Laboratory data

formula & method & magnetic order \\
\hline
CeRhAl4Si2 (P4/mmm, KCu4S3 type) & experiment & antiferromagnetic \\
LaMn0.7Cr0.3O3 & experiment & ferromagnetic \\
BiFeO3 (R3c, rhombohedral perovskite, G-type with long-period cycloidal spiral) & experiment & antiferromagnetic \\
(Tb0.19Y0.81)3Fe5O12 & experiment & ferrimagnetic \\
Fe3(PO3OH)4(H2O)4 & experiment & antiferromagnetic \\
La0.7Ca0.15Sr0.15MnO3 (R-3c, polycrystal, rhombohedral perovskite) & experiment & ferromagnetic \\
CoSO4 (β, four-sublattice canted) & experiment & antiferromagnetic \\
Fe7S8 (vacancies ordered on alternate cation layers) & experiment & ferrimagnetic \\
La0.5Ca0.5MnO3 (below about 160 K; ferromagnetic between about 160 and 220 K) & experiment & antiferromagnetic \\
BiCrO3 (C2/c, monoclinic C2/c, G-type) & experiment & antiferromagnetic \\
CrAs (F-43m, film, zincblende, MBE film on GaAs (001), ferromagnetic at room temperature) & experiment & ferromagnetic \\
FeCr2Se4 (C2/m, monoclinic, 4.2 K) & experiment & antiferromagnetic \\
UNi2 (P63/mmc, hexagonal Laves) & experiment & ferromagnetic \\
KCuF3 (tetragonally distorted perovskite, ferromagnetic planes coupled antiferromagnetically along c) & experiment & antiferromagnetic \\
Fe3Sn2 (R-3m) & experiment & ferromagnetic \\
Fe (γ (fcc), precipitates in fcc copper, 1.5-4.6 K) & experiment & antiferromagnetic \\
CoMnO2 & experiment & antiferromagnetic \\
La0.97Bi0.03MnO3 & experiment & ferromagnetic \\
Ca3CoMnO6 (collinear up-up-down-down spin chains) & experiment & antiferromagnetic \\
CoPt (CuAu type ordered) & experiment & ferromagnetic \\
Nd0.45Sr0.55MnO3 (A-type) & experiment & antiferromagnetic \\
Cs3CoCl5 (tetragonal) & experiment & antiferromagnetic \\
CuFe2O4 (tetragonal spinel) & experiment & ferrimagnetic \\
VF4 & experiment & antiferromagnetic \\
La0.7Sr0.3MnO3 (rhombohedral perovskite) & experiment & ferromagnetic \\
CsCuCl3 & experiment & antiferromagnetic \\
Ni2.07Mn0.93Ga (5M modulated martensite) & experiment & ferromagnetic \\
V3S4 (C2/m, Cr3S4 type) & experiment & antiferromagnetic \\
Gd2Sn2O7 (Fd-3m, pyrochlore) & experiment & antiferromagnetic \\
FeGe (hexagonal) & experiment & antiferromagnetic \\
Fe0.942Si0.058 (3 wt% Si) & experiment & ferromagnetic \\
ErAu2 (I4/mmm, polycrystal, MoSi2 type) & experiment & antiferromagnetic \\